Researchers measured Pu (fcc) and found that its elastic constant C12 is 27 GPa.

Researchers measured Tl (hexagonal, 298 K) and found that its elastic constant C12 is 37 GPa.

Researchers measured MgO (298 K) and found that its elastic constant C12 is 95 GPa.

When Al71Ni16Co13 (decagonal quasicrystal (S1-type superstructure)) is measured, the elastic constant C12 is 57 GPa.